Measured properties

| compound | linear thermal expansion coefficient [10⁻⁶/K], measured |
|---|---|
| Cu (oxygen-free copper, 99.9%, 293 to 373 K) | 17 |
| C (graphite, along a, 1000 K) | 0.8 |
| Zr (P63/mmc, alpha, hcp) | 5.78 |
| Ba (Im-3m, bcc, 273 to 373 K) | 18 |
| YBa2Cu3O7 | 14 |
| Pt (773 to 1023 K) | 10.52 |
| SiC (ceramic, α, sintered, Carborundum, 773 K) | 3.8 |
| Al (99.996% purity, 293 to 373 K) | 23.86 |
| InP (600 K) | 4.9 |
| CuAlO2 (delafossite, along c, 298 to 1273 K) | 4.1 |
| Al2O3 (ceramic, 273 to 573 K) | 6 |
| CaF2 (polycrystal, hot-pressed) | 20 |
| LaNbO4 (I41/a, tetragonal scheelite-type, average above the monoclinic-tetragonal transition) | 8.6 |
| LiH (polycrystal, mean, pressed rods, 300 to 755 K) | 52.4 |
| ZnSe (CVD) | 7.57 |
| Zr (polycrystal, α, 293 K) | 5.85 |